Values from experiment

| composition | magnetic order, measured |
|---|---|
| Ba2MnGe2O7 (P-421m, melilite) | antiferromagnetic |
| Sr2FeWO6 (double perovskite) | antiferromagnetic |
| ZnCr2O4 (spinel, collinear commensurate, tetragonally distorted below TN) | antiferromagnetic |
| Nd0.5Bi2.5Fe5O12 (film, garnet, 450 nm epitaxial film on (111) GGG) | ferrimagnetic |